| compound | magnetic order, measured |
|---|---|
| Ni56Mn19Ga25 (film, sputtered, partly amorphous, approximate composition) | ferromagnetic |
| TmAl2 (Fd-3m, C15) | ferromagnetic |
| DyMo6S8 (R-3, Chevrel phase, rhombohedral) | antiferromagnetic |
| FePd3 (atomically ordered compound) | ferromagnetic |